| Material | E_g (eV) |
|---|---|
| B4Rh4Tm | 0 |
| RhMo | 0 |